| formula | bond length [Å], experimental |
|---|---|
| La0.5Ca0.5Mn0.9Cu0.1O3 (shortest of three Mn(Cu)-O distances, for Mn-O, 300 K) | 1.9 |
| CrS (P63/mmc, NiAs type, for Cr-S) | 2.4 |
| SiO2 (amorphous, vitreous silica, for Si-O) | 1.6 |
| Cs3Ru2Cl9 (P63/mmc, for Ru-Ru) | 2.7 |